Values from experiment

When Ta2O5 (film, at 400 nm, ion-assisted, 300 eV O2+, maximum versus current density) is measured, the refractive index is 2.28. Researchers measured Mg2B2O4(OH)2 (at 589 nm, ascharite (monoclinic), middle principal value) and found that its refractive index is 1.643.